compound, source, band gap [eV]
"PbS (Fm-3m, galena, approximate value)", lab-measured, 0.4
HfSe2, lab-measured, 1.1
AgInS2 (bulk), lab-measured, 1.8
"Si (n-type, 300 K)", lab-measured, 1.1
"CaTiO3 (film, crystalline thin film)", lab-measured, 4.0
Cs4Pb(PSe4)2, lab-measured, 2.3
"AlP (zincblende, indirect, 0 K)", lab-measured, 2.5
"Cu2MnSnS4 (I-42m, stannite, direct)", lab-measured, 1.6
"TaS3 (orthorhombic, Peierls (CDW) gap, low-temperature state below 215 K, resistivity vs temperature)", lab-measured, 0.1
"CdS (direct, 300 K)", lab-measured, 2.5
"Al4SiO8 (mullite, electron energy loss)", lab-measured, 7.7
"Ca2Sn (Pnma, PbCl2 type)", lab-measured, 0.9